Values from experiment

## DyPd2Sn (Fm-3m, L2_1 (Heusler), for Dy)
Experimental results
effective paramagnetic moment: 11 μB

## (NH4)2Mn(SO4)2(H2O)6 (for Mn)
Experimental results
effective paramagnetic moment: 5.9 μB

## UCd11 (high-temperature Curie-Weiss fit, for U)
Experimental results
effective paramagnetic moment: 3.5 μB

## Nd(NO3)3 (for Nd, 83 to 373 K)
Experimental results
effective paramagnetic moment: 3.7 μB

## CsNiCl3 (for Ni)
Experimental results
effective paramagnetic moment: 3.4 μB

## FeOOH (Cmcm, γ, for Fe)
Experimental results
effective paramagnetic moment: 4.9 μB

## Tb0.6Dy0.4Al2 (average over both rare earths)
Experimental results
effective paramagnetic moment: 10 μB

## MoCl5 (for Mo)
Experimental results
effective paramagnetic moment: 1.5 μB

## Dy (P63/mmc, hcp, for Dy)
Experimental results
effective paramagnetic moment: 11 μB

## TmBa2Cu3O7 (orthorhombic YBa2Cu3O7 type, as prepared, oxygen content 7-y, for Tm)
Experimental results
effective paramagnetic moment: 7.5 μB

## Dy2O3 (apparent moment at room temperature, for Dy, 298 K)
Experimental results
effective paramagnetic moment: 10 μB

## Fe2O3 (amorphous, film, sample with Néel temperature 48-62 K, for Fe)
Experimental results
effective paramagnetic moment: 5.4 μB

## BiCr0.8Ga0.2O3 (C2/c, for Cr, 250 to 340 K)
Experimental results
effective paramagnetic moment: 4 μB

## UPt3 (P63/mmc, MgCd3 type, for U)
Experimental results
effective paramagnetic moment: 2.6 μB

## USn3 (Pm-3m, AuCu3 type, for U)
Experimental results
effective paramagnetic moment: 2.5 μB

## NdRu4As12 (filled skutterudite, Curie-Weiss fit below 10 K, for Nd)
Experimental results
effective paramagnetic moment: 2.2 μB

## Ho2NiB10 (Pbam, for Ho)
Experimental results
effective paramagnetic moment: 9.2 μB

## MnCl2 (for Mn, 13.9 to 300 K)
Experimental results
effective paramagnetic moment: 5.7 μB

## U3Ni3Sn4 (I-43d, Y3Au3Sb4 type, modified Curie-Weiss fit above 25 K, for U)
Experimental results
effective paramagnetic moment: 1.8 μB

## K2VF6 (for V)
Experimental results
effective paramagnetic moment: 2 μB

## NaUO3 (for U, 150 to 300 K)
Experimental results
effective paramagnetic moment: 0.54 μB

## Ce (γ, approximate, from data above 298 K, for Ce)
Experimental results
effective paramagnetic moment: 2.5 μB

## NaO2 (per O2- superoxide ion, for O)
Experimental results
effective paramagnetic moment: 2.1 μB

## ErNi2Sn2 (tetragonal, for Er)
Experimental results
effective paramagnetic moment: 9.3 μB

## KFe(SO4)2(H2O)12 (high spin, for Fe, 300 K)
Experimental results
effective paramagnetic moment: 5.9 μB

## Ho0.5Nd0.5Al2 (average over both rare-earth atoms)
Experimental results
effective paramagnetic moment: 7.8 μB

## RbNiBr3 (P63/mmc, for Ni, 293 K)
Experimental results
effective paramagnetic moment: 2.8 μB

## Co (paramagnetic region, for Co)
Experimental results
effective paramagnetic moment: 3.1 μB

## Cs2CoCl4 (for Co, along principal axis 3, 296.8 K)
Experimental results
effective paramagnetic moment: 4.4 μB

## HoPdSb (F-43m, MgAgAs type, for Ho)
Experimental results
effective paramagnetic moment: 11 μB

## DyP (for Dy)
Experimental results
effective paramagnetic moment: 10 μB

## MgCr2O4 (for Cr, 385 to 680 K)
Experimental results
effective paramagnetic moment: 3.8 μB